Laboratory data

Measurements on CuNiSbS3 (P212121, lapieite) yield a density of 4.97 g/cm³.
By experiment, one obtains for AgCN (Fm-3m, cubic (B1)) a density of 4.8 g/cm³.